Laboratory data

compound & method & Seebeck coefficient [μV/K] \\
\hline
Tl2Ba2Ca0.9Y0.1Cu1.88Co0.12O8 (ceramic, Tl-2212, nominal cations, 300 K) & experiment & 17.5 \\
Dy (300 K) & experiment & -1.8 \\
Os (1000 K) & experiment & -6.3 \\
Pt (150 K) & experiment & 1.32 \\
Tl2Ba2CaCu2O8 (approximate value, in the basal plane, 298 K) & experiment & 14 \\
Na (older Pb reference scale, 273 K) & experiment & -5.8 \\
Cu3SbSe4 (1e+19 carriers per cm³, p-type, 300 K) & experiment & 200 \\
Au (293 K) & experiment & 2 \\
Ti5Si3 & experiment & 2.3 \\
Cr3Ge & experiment & 13 \\
Sm (500 K) & experiment & 0.6 \\
RhP3 (Im-3, 6e+19 carriers per cm³, skutterudite, metallic, grown from tin flux, 298 K) & experiment & 32 \\